Laboratory data

composition & method & piezoelectric coefficient d14 [pC/N] \\
\hline
NiSO4(H2O)7 & experiment & -2 \\
SiO2 (α-quartz) & experiment & 0.73 \\
ZnSe (298 K) & experiment & 1.1 \\
NH4H2AsO4 & experiment & 36.5 \\
CuI & experiment & 7 \\
SiO2 (α-quartz) & experiment & -0.7763 \\
GaAs (298 K) & experiment & -2.7 \\
SiO2 (α-quartz) & experiment & -0.73 \\